Values from experiment

K2Ca4Al2Be4Si24O60(H2O) (P6/mcc, milarite) | experimental | unit cell a = 10.41 Å, c = 13.82 Å
Nb31O77F (monoclinic) | experimental | unit cell a = 37.54 Å, b = 3.832 Å, c = 21.18 Å